Reported measurements

GeSe2 (orthorhombic, congruent) by measurement -> melting point 740 °C
Pt0.678Rh0.322 (20% Rh, taken as weight percent) by measurement -> melting point 1900 °C
Na2MgCl4 (incongruent) by measurement -> melting point 485 °C
Cu(NO3)2(H2O)3 (rhombohedral) by measurement -> melting point 114 °C
Ba6Nb2O11 by measurement -> melting point 1927 °C
As2O3 (arsenolite (cubic)) by measurement -> melting point 275 °C
Ba(OH)2(H2O)8 (loses water at same temperature) by measurement -> melting point 78 °C
VC (Fm-3m, B1) by measurement -> melting point 2684 °C
Cu2SnTe3 (ZnS type) by measurement -> melting point 411 °C
Co (freezing point) by measurement -> melting point 1494 °C
Pa by measurement -> melting point 1580 °C
Eu by measurement -> melting point 817 °C